[lab-measured] Sr0.48Ba0.52Nb2O6: static permittivity = 380
[lab-measured] ZnO (6mm, constant stress, along c, 298 K): static permittivity = 11
[lab-measured] LiNbO3 (along c): static permittivity = 28.6
[lab-measured] Ta2O5 (film): static permittivity = 23.4
[lab-measured] BeO (ceramic, at 1 MHz, 99.25% BeO, about 95% dense, 293 K): static permittivity = 6.45
[lab-measured] KAlSi3O8 (orthoclase (adularia), at radio frequency, along c): static permittivity = 4.5
[lab-measured] SiO2 (amorphous, film, LPCVD from TEOS + O2 at 700 C): static permittivity = 4
[lab-measured] Si (at 1 MHz): static permittivity = 11.9
[lab-measured] SrTiO3 (ceramic, at 1 MHz, 358 K): static permittivity = 219
[lab-measured] HgS (α (cinnabar), constant strain, in the basal plane): static permittivity = 14
[lab-measured] BaCO3 (witherite, at about 100 MHz, along c): static permittivity = 6.42
[lab-measured] Al2O3 (film, PE-ALD film on 5 nm thermal SiO2 on 4H-SiC, 298 K): static permittivity = 8.4
[lab-measured] SrTiO3 (film, perovskite): static permittivity = 140
[lab-measured] KBr (Fm-3m, B1, 10^2 to 10^10 Hz): static permittivity = 4.9
[lab-measured] Pb5Ge3O11 (ceramic): static permittivity = 25
[lab-measured] Tl2CO3 (at 75 cm wavelength (400 MHz)): static permittivity = 17
[lab-measured] SiC (P63mc, α, hexagonal, polytype uncertain): static permittivity = 9.8
[lab-measured] La0.6667Ca0.6667Zr0.3333Ti0.3333O3 (ceramic, microwave frequency): static permittivity = 18
[lab-measured] Ba5Nb4O15 (ceramic, at 16 GHz): static permittivity = 40
[lab-measured] Bi2Zn0.6667Nb1.3333O7 (film, orthorhombic pyrochlore, approximate, sol-gel film fired at 750 C): static permittivity = 80
[lab-measured] LiNbO3 (in the basal plane, 298 K): static permittivity = 78
[lab-measured] GdBa2SbO6 (Fm-3m, at 1 MHz): static permittivity = 16.1
[lab-measured] SiO2 (amorphous, microwave frequency): static permittivity = 3.8
[lab-measured] Ba3Zn0.9Co0.1NbTaO9 (ceramic, perovskite, microwave frequency, over 95.5% dense): static permittivity = 38.95